Reported measurements

[experimental] K2S2O6 (at 313 nm, in the basal plane, 298 K): refractive index = 1.48
[experimental] MgAl2O4 (Fd-3m, at 589 nm, spinel, pure spinel, isotropic): refractive index = 1.715
[experimental] Y2O3 (film, at 2000 nm): refractive index = 1.83
[experimental] SiC (at 589 nm, moissanite, hexagonal, greatest principal value): refractive index = 2.691
[experimental] SiO2 (film, nominal value): refractive index = 1.46
[experimental] ZnO (P63mc, at 4000 nm, wurtzite, in the basal plane): refractive index = 1.8891
[experimental] NaBSi2O6(H2O) (P21, at 589 nm, searlesite, middle principal value): refractive index = 1.531
[experimental] Na2ZrSi6O12(OH)6 (Pbcn, at 589 nm, hydroterskite, natural crystal, Zr site partly Ti, Fe, Nb; Na-deficient, least principal value): refractive index = 1.562
[experimental] Al (at 633 nm): refractive index = 1.2
[experimental] Ba6Ti2Nb8O30 (at 589.3 nm, tetragonal tungsten bronze, along c): refractive index = 2.293
[experimental] GaAs (at 5000 nm): refractive index = 3.27
[experimental] Sr(OH)2(H2O)8 (P4/mmm, along c): refractive index = 1.476
[experimental] NaBr (at 589 nm, 298 K): refractive index = 1.641
[experimental] BaB2O4 (at 643.85 nm, β, in the basal plane): refractive index = 1.6674
[experimental] FeF3 (at 589 nm, greatest principal value): refractive index = 1.552
[experimental] SiO2 (at 530 nm, quartz): refractive index = 1.5468
[experimental] Al2Be3Si6O18 (P6/mcc, at 589 nm, beryl, colourless variety, along c): refractive index = 1.564
[experimental] In (film, at 550 nm, 295 K): refractive index = 0.7
[experimental] Hg2Cl2 (at 589 nm, calomel, along c): refractive index = 2.66
[experimental] K3Eu(Si2O7) (type A, along c): refractive index = 1.709
[experimental] Al2O3 (at 486 nm): refractive index = 1.7755
[experimental] SiO2 (amorphous, film, at 436 nm): refractive index = 1.47
[experimental] SiO2 (amorphous, film, at 633 nm, ion-assisted sputtering, argon-only assist beam): refractive index = 1.469
[experimental] TiO2 (at 633 nm, rutile, in the basal plane, 298 K): refractive index = 2.58